Values from experiment

YAlO3 (along c) | lab-measured | Knoop hardness 1670 kgf/mm²
LiF (Fm-3m, (110) face, rocksalt, along [1-11]) | lab-measured | Knoop hardness 120 kgf/mm²
Al2O3 (white fused alumina abrasive grain) | lab-measured | Knoop hardness 2120 kgf/mm²
UO2 (523 K) | lab-measured | Knoop hardness 200 kgf/mm²
SiC (6H) | lab-measured | Knoop hardness 2480 kgf/mm²
NbN | lab-measured | Knoop hardness 1400 kgf/mm²
CaSO4(H2O)2 (gypsum) | lab-measured | Knoop hardness 61 kgf/mm²